Experimental results

H2O (ice I, hexagonal, adiabatic) was studied experimentally, and its elastic constant C12 equals 6.5 GPa.
Dy (P63/mmc, hcp, 298 K) was studied experimentally, and its elastic constant C12 equals 26.2 GPa.
Au (298 K) was studied experimentally, and its elastic constant C12 equals 162 GPa.
KNbO3 (Pm-3m, cubic perovskite) was studied experimentally, and its elastic constant C12 equals 80 GPa.
NaClO3 was studied experimentally, and its elastic constant C12 equals 15.5 GPa.
As measured, Y (hexagonal, 400 K) is found to have an elastic constant C12 of 28.4 GPa.
CdTe was studied experimentally, and its elastic constant C12 equals 36.1 GPa.
As measured, UO2 (298 K) is found to have an elastic constant C12 of 118.7 GPa.
As measured, LiF (1023 K) is found to have an elastic constant C12 of 12.1 GPa.
As measured, Tb (P63/mmc, α, hcp, adiabatic, 300 K) is found to have an elastic constant C12 of 24.32 GPa.
As measured, Ni (cubic, 298 K) is found to have an elastic constant C12 of 147 GPa.
K2Pt(CN)4Br0.3(H2O)3 (zero sound, protonated, tetragonal, 290 K) was studied experimentally, and its elastic constant C12 equals 9.6 GPa.
As measured, CsGa(SeO4)2(H2O)12 (alum) is found to have an elastic constant C12 of 11.3 GPa.
As measured, Pd (298 K) is found to have an elastic constant C12 of 173 GPa.
As measured, AlAs (F-43m, zinc blende, 300 K) is found to have an elastic constant C12 of 57.2 GPa.
Ge (adiabatic, 298 K) was studied experimentally, and its elastic constant C12 equals 48.26 GPa.
As measured, GaAs (298 K) is found to have an elastic constant C12 of 53.733 GPa.
As measured, Co (P63/mmc, hcp, 523 K) is found to have an elastic constant C12 of 161.8 GPa.
As measured, Ni (cubic) is found to have an elastic constant C12 of 148 GPa.
(NH4)2BeF4 (260 K) was studied experimentally, and its elastic constant C12 equals 12.7 GPa.
TmZn (300 K) was studied experimentally, and its elastic constant C12 equals 55.23 GPa.
As measured, Sn (gray tin) is found to have an elastic constant C12 of 29.3 GPa.
SrO (140 K) was studied experimentally, and its elastic constant C12 equals 41.3 GPa.
YNi2B2C (300 K) was studied experimentally, and its elastic constant C12 equals 157 GPa.